## CaSiO3 (wollastonite, 298 K)
Experimental results
density: 2.909 g/cm³

## Ag (fcc)
Experimental results
density: 10.51 g/cm³

## Ca3Al2N4 (monoclinic, second polymorph, calculated from X-ray cell)
Experimental results
density: 3.166 g/cm³

## LiHSO4
Experimental results
density: 2.12 g/cm³

## Cu(UO2)2(PO4)2(H2O)12 (I4/mmm, torbernite, water content 8-12 H2O)
Experimental results
density: 3.22 g/cm³

## Nd3Te4 (cubic, theoretical density)
Experimental results
density: 7.41 g/cm³

## Mg3Al2(SiO4)3 (Ia-3d, garnet (pyrope), pure synthetic)
Experimental results
density: 3.58 g/cm³

## Pb4FeSb6S14 (jamesonite)
Experimental results
density: 5.7 g/cm³

## SiO2 (α-quartz (high-temperature form), at the low-high quartz transition, 846 K)
Experimental results
density: 2.533 g/cm³

## TiO2 (I41/amd, anatase, X-ray density from lattice parameters, 298 K)
Experimental results
density: 3.894 g/cm³

## Cu (673 K)
Experimental results
density: 8.77 g/cm³

## PbSe (Fm-3m, NaCl type, X-ray density from lattice constant)
Experimental results
density: 8.273 g/cm³

## CrCl2 (orthorhombic)
Experimental results
density: 2.878 g/cm³

## ZnSO4(H2O)7 (orthorhombic)
Experimental results
density: 1.96 g/cm³

## TaN (P6/mmm, B35 type)
Experimental results
density: 14.34 g/cm³

## SrCO3
Experimental results
density: 3.74 g/cm³

## SiO2 (stishovite, 298 K)
Experimental results
density: 4.28 g/cm³

## KV(SO4)2(H2O)12 (cubic alum, 293 K)
Experimental results
density: 1.782 g/cm³

## PbU2S5 (monoclinic, calculated from X-ray cell)
Experimental results
density: 7.795 g/cm³

## Al6Si2O13 (mullite, 293 K)
Experimental results
density: 3.16 g/cm³

## BaSi2O5 (given as specific gravity)
Experimental results
density: 3.73 g/cm³

## U (100% theoretical density)
Experimental results
density: 19 g/cm³

## Ca6BN5 (orthorhombic)
Experimental results
density: 2.69 g/cm³

## NaNO3 (R-3c, nitratine)
Experimental results
density: 2.3 g/cm³

## Cu2SiS3 (high-temperature)
Experimental results
density: 3.81 g/cm³

## Cu3SbSe4 (F-43m, disordered zincblende, high-temperature phase)
Experimental results
density: 5.94 g/cm³

## Al (Fm-3m, fcc)
Experimental results
density: 2.694 g/cm³

## CeB6 (nominal MB6, borothermal reduction)
Experimental results
density: 4.8 g/cm³

## Mn(H2PO4)2(H2O)2 (P21/c)
Experimental results
density: 2.4 g/cm³

## LiBO2 (second modification)
Experimental results
density: 2.749 g/cm³

## PbFe4O7 (P312, plumboferrite)
Experimental results
density: 6.07 g/cm³

## Cs2Hg3Se4 (orthorhombic, X-ray density)
Experimental results
density: 6.83 g/cm³